Si (for Si) | measured | interstitial migration energy 0.4 eV